As measured, AlN (1273 K) is found to have a Young's modulus of 316.75 GPa. Pd (99.5% purity) was studied experimentally, and its Young's modulus equals 117 GPa. As measured, Cu (polycrystal, commercially pure C11000, 294 K) is found to have a Young's modulus of 110 GPa. As measured, SiC (ceramic, technical ceramic, density 3.1 g/cm3) is found to have a Young's modulus of 440 GPa. As measured, Al (Fm-3m, fcc, average modulus) is found to have a Young's modulus of 68.9 GPa. As measured, HfC (Fm-3m, rock salt) is found to have a Young's modulus of 424 GPa. V (bcc) was studied experimentally, and its Young's modulus equals 127 GPa. As measured, MoS2 (3-11 layers, in the basal plane) is found to have a Young's modulus of 246 GPa. As measured, BeO is found to have a Young's modulus of 375 GPa. Mg (polycrystal, as-extruded, textured, shear polarised along extrusion direction, 298 K) was studied experimentally, and its Young's modulus equals 43.38 GPa. As measured, Ni0.904W0.096 (film, electrodeposited, 25 wt% W) is found to have a Young's modulus of 166.71 GPa. Al2O3 (probably elevated) was studied experimentally, and its Young's modulus equals 353 GPa. As measured, BN (ceramic, hexagonal, hot-pressed, anisotropic, perpendicular direction, 973 K) is found to have a Young's modulus of 3.52 GPa. Cu was studied experimentally, and its Young's modulus equals 129.9 GPa. SiC (1573 K) was studied experimentally, and its Young's modulus equals 343.23 GPa. MgO (along [110], 293 K) was studied experimentally, and its Young's modulus equals 309.6 GPa.